LaMn0.5Ru0.5O3 (perovskite, X-ray density) | lab-measured | density 7.3 g/cm³
Na4Ge2Se6(H2O)16 (monoclinic, directly measured) | lab-measured | density 2.3 g/cm³
TaBe12 (given as specific gravity) | lab-measured | density 4.2 g/cm³
Na2UF6 (Fm-3m, α, cubic fluorite) | lab-measured | density 5.1 g/cm³